Reported measurements

When WC (1000 K) is measured, the linear thermal expansion coefficient is 5.1 10⁻⁶/K.

When CaSiO3 (α, 298 to 773 K) is measured, the linear thermal expansion coefficient is 9.9 10⁻⁶/K.

When Si (873 K) is measured, the linear thermal expansion coefficient is 4.2 10⁻⁶/K.

When Cu (polycrystal, average) is measured, the linear thermal expansion coefficient is 17 10⁻⁶/K.

When Al2O3 (R-3c, α (sapphire), high-temperature limit of fit, well above 200 K up to 374 K, along c) is measured, the linear thermal expansion coefficient is 7.1 10⁻⁶/K.

When CaSiO3 (wollastonite, along b, 298 to 923 K) is measured, the linear thermal expansion coefficient is 6.2 10⁻⁶/K.

Researchers measured NaCl (cubic) and found that its linear thermal expansion coefficient is 41 10⁻⁶/K.

Researchers measured Al2O3 (ceramic, alpha, hot-pressed cutting tool, zero porosity, 293 to 773 K) and found that its linear thermal expansion coefficient is 7 10⁻⁶/K.

Researchers measured WC (hexagonal, along c, 293 to 1073 K) and found that its linear thermal expansion coefficient is 4.2 10⁻⁶/K.

Researchers measured SiC (β (cubic), 873 K) and found that its linear thermal expansion coefficient is 4.8 10⁻⁶/K.

When Mg2Sn (293 K) is measured, the linear thermal expansion coefficient is 15 10⁻⁶/K.

Researchers measured Al2O3 (ceramic, approximate mean, sintered, 298 to 573 K) and found that its linear thermal expansion coefficient is 7 10⁻⁶/K.

Researchers measured AlNi (provisional evaluated values, 293 K) and found that its linear thermal expansion coefficient is 12 10⁻⁶/K.

When CdS (polycrystal, pressed, 200 K) is measured, the linear thermal expansion coefficient is 2.5 10⁻⁶/K.

Researchers measured SiO2 (quartz, mean linear, 293 to 373 K) and found that its linear thermal expansion coefficient is 11 10⁻⁶/K.

Researchers measured Cs (293 K) and found that its linear thermal expansion coefficient is 100 10⁻⁶/K.

Researchers measured Fe (ingot iron) and found that its linear thermal expansion coefficient is 12 10⁻⁶/K.

Researchers measured Al2O3 (trigonal, in the basal plane, 293 to 1073 K) and found that its linear thermal expansion coefficient is 8.1 10⁻⁶/K.

When TiN (ceramic, 298 to 1273 K) is measured, the linear thermal expansion coefficient is 9.4 10⁻⁶/K.

When TiO2 (I41/amd, polycrystal, anatase) is measured, the linear thermal expansion coefficient is 10 10⁻⁶/K.

Researchers measured Hf (P63/mmc, hcp, cold worked, 293 to 922 K) and found that its linear thermal expansion coefficient is 5.7 10⁻⁶/K.

Researchers measured CuGaTe2 and found that its linear thermal expansion coefficient is 6.9 10⁻⁶/K.

Researchers measured CsI (Pm-3m, CsCl structure, 270 K) and found that its linear thermal expansion coefficient is 48 10⁻⁶/K.

When InN (P63mc, wurtzite, in the basal plane, 560 K) is measured, the linear thermal expansion coefficient is 5.7 10⁻⁶/K.